composition	bulk modulus (measured) [GPa]
AlN (P63mc, wurtzite, derived from measured elastic constants)	210.4
LiF	66.5
SiO2 (α-quartz, adiabatic, Hill average from single-crystal elastic constants, 298 K)	37.65
KF (Fm-3m, NaCl structure)	30.2